When Zn (polycrystal, annealed, commercial purity) is measured, the Young's modulus is 94.546 GPa.
Researchers measured InP and found that its Young's modulus is 89 GPa.